Reported measurements

## Na2Ba4Ga2Sb6 (orthorhombic, calculated from X-ray cell)
Experimental results
density: 5.344 g/cm³

## Al2SiO5 (sillimanite, natural mineral, specific gravity)
Experimental results
density: 3.23 g/cm³

## CaWO4 (I41/a, scheelite, specific gravity of mineral)
Experimental results
density: 6.11 g/cm³

## Er2(SO4)3(H2O)8 (C2/c, monoclinic)
Experimental results
density: 3.217 g/cm³

## Cu (99.9% purity)
Experimental results
density: 8.92 g/cm³

## KSmSiS4 (monoclinic, calculated from X-ray cell)
Experimental results
density: 3.317 g/cm³

## Li (298 K)
Experimental results
density: 0.55 g/cm³

## CuBr
Experimental results
density: 5.1 g/cm³

## Pb (solid at melting point, 600 K)
Experimental results
density: 11.01 g/cm³

## Fe3(SiO4)2 (P21/c, laihunite, calculated from X-ray cell)
Experimental results
density: 4.11 g/cm³

## LiBO2 (second modification)
Experimental results
density: 2.749 g/cm³

## Se (γ, hexagonal, A8, 293 K)
Experimental results
density: 4.82 g/cm³

## Na2GeO3 (Cmc21, orthorhombic)
Experimental results
density: 3.31 g/cm³

## Cu2MgSnSe4 (polycrystal, tetragonal, calculated from X-ray cell)
Experimental results
density: 5.197 g/cm³

## MnNbOF5(H2O)4 (powder, orthorhombic)
Experimental results
density: 2.91 g/cm³

## Ne (solid, 0 K)
Experimental results
density: 1.507 g/cm³